Experiments find that PaO2 (298 K) has a density of 10.45 g/cm³. Experiments find that Nd4Si3S12 (rhombohedral) has a density of 4.25 g/cm³. Experiments find that CdS (300 K) has a density of 4.82 g/cm³. Experiment gives HgS a density of 8.09 g/cm³. Experiment gives PBr5 (90 K) a density of 3.707 g/cm³. Experiments find that Li2S has a density of 1.63 g/cm³. Experiment gives Cr (bcc, marked uncertain, 298 K) a density of 7.19 g/cm³. Experiments find that AlP (zincblende, 298 K) has a density of 2.42 g/cm³.